Experimental results

Measurements on U0.5Ho0.5Ga2 (P6/mmm, AlB2 type) yield a Néel temperature of 16 K.

By experiment, one obtains for Sr3Fe2O7 (I4/mmm, approximate; incommensurate order) a Néel temperature of 115 K.

Measurements on Tb2O3 yield a Néel temperature of 2.4 K.

By experiment, one obtains for NpPd2Sn a Néel temperature of 15 K.

Measurements on FeBO3 (canted antiferromagnet, weakly ferromagnetic) yield a Néel temperature of 348 K.

By experiment, one obtains for CrAs0.4Sb0.6 a Néel temperature of 350 K.

By experiment, one obtains for MnS0.98 a Néel temperature of 154 K.

Measurements on TbNiC2 (magnetic ordering temperature; metamagnetic in low fields) yield a Néel temperature of 25 K.

By experiment, one obtains for La0.5Sr1.5MnO4 (layered perovskite) a Néel temperature of 110 K.

By experiment, one obtains for MnCO3 a Néel temperature of 32.4 K.

Measurements on AmO2 (Fm-3m, CaF2 type) yield a Néel temperature of 9 K.

By experiment, one obtains for GdAlO3 (Pnma, orthorhombic) a Néel temperature of 3.87 K.

Measurements on TmNi2B2C (I4/mmm, LuNi2B2C type) yield a Néel temperature of 1.5 K.

By experiment, one obtains for Fe0.5W0.5O1.5F1.5 (powder, annealed 45 h at 600 C, disordered) a Néel temperature of 150 K.

By experiment, one obtains for ErNiAl (P-62m, polycrystal, ZrNiAl type, zero field) a Néel temperature of 5.6 K.

Measurements on NdMnO3 (upper of two transitions) yield a Néel temperature of 85 K.

By experiment, one obtains for Rb2Mn3(VO4)2CO3 (P-31c, honeycomb substructure; triangular substructure orders at lower temperature) a Néel temperature of 77 K.

By experiment, one obtains for DyBa2Cu3O7 (rare-earth moment ordering; oxygen content 7-x) a Néel temperature of 0.95 K.

Measurements on FeCO3 (R-3c, calcite type, approximate; natural crystal, 7 wt% impurities) yield a Néel temperature of 38 K.

Measurements on MnTiO3 (II) yield a Néel temperature of 24 K.

By experiment, one obtains for RbMnF3 (cubic perovskite-related) a Néel temperature of 82 K.

By experiment, one obtains for Sr2CrSbO6 a Néel temperature of 9 K.

Measurements on GdPtBi (half-Heusler) yield a Néel temperature of 9 K.

By experiment, one obtains for NiS (P63/mmc, NiAs type, stoichiometric, quenched phase; coincides with metal to non-metal transition) a Néel temperature of 265 K.

Measurements on MnBr2(H2O)4 yield a Néel temperature of 2.124 K.

By experiment, one obtains for La2CuO4 (sample with low ordered moment, 0.3 muB) a Néel temperature of 185 K.

By experiment, one obtains for Mn3N2 (η, approximate) a Néel temperature of 925 K.

Measurements on CePt2In7 (I4/mmm) yield a Néel temperature of 5.3 K.

By experiment, one obtains for TbCrO3 (Cr sublattice ordering, approximate) a Néel temperature of 153 K.

By experiment, one obtains for DyRh2Ge2 a Néel temperature of 45 K.

Measurements on CsCoCl3 (upper of two magnetic transitions) yield a Néel temperature of 21.2 K.

By experiment, one obtains for DyMn0.5Fe0.5O3 (orthorhombic, Mn/Fe sublattice ordering, canted (weak ferromagnetism)) a Néel temperature of 327 K.